Measurements on WAl4 (ε(W-Al), monoclinic) yield a unit cell of a = 5.272 Å, b = 17.771 Å, c = 5.218 Å.
By experiment, one obtains for MnF2 (P42/mnm, rutile, 295 K) a unit cell of a = 4.874 Å, c = 3.31 Å.
By experiment, one obtains for La3Ru4Al12 (P63/mmc, powder, Gd3Ru4Al12 type) a unit cell of a = 8.925 Å, c = 9.701 Å.
Measurements on Ca3.2H0.6Si2O7(OH) (killalaite, subcell; weak reflections indicate doubled a and c) yield a unit cell of a = 6.807 Å, b = 15.459 Å, c = 6.811 Å.